Experimental results

compound & method & Curie temperature [K] \\
\hline
La0.65Nd0.05Ba0.3MnO3 & experiment & 325 \\
Ni3Fe (disordered fcc, atomically disordered, approximate) & experiment & 875 \\
SmNi3FeB & experiment & 325 \\
Mn3GaC (Pm-3m, cubic, ferromagnetic phase above the antiferromagnetic ground state) & experiment & 248 \\
Gd0.72Sc0.28 & experiment & 171 \\
Fe2O3 (γ) & experiment & 863 \\
Sc0.756In0.244 (P63/mmc, DO19) & experiment & 6.3 \\
Fe3GeTe2 (monolayer) & experiment & 130 \\
La0.7Ca0.18Ba0.12MnO3 & experiment & 298 \\
La1.2Sr1.5Ca0.3Mn2O7 (3D ferromagnetic ordering) & experiment & 75 \\
Fe80B20 (amorphous) & experiment & 650 \\
HoMn2 (spin reorientation reported at the same temperature) & experiment & 25 \\